Experimental results

Task: give the experimental result for MnCl2 (298 K).
Answer: heat capacity 72.86 J/(mol K)

Q: What heat capacity has been measured for Ni (mean over temperature range, 291 to 373 K)?
A: 26.8 J/(mol K).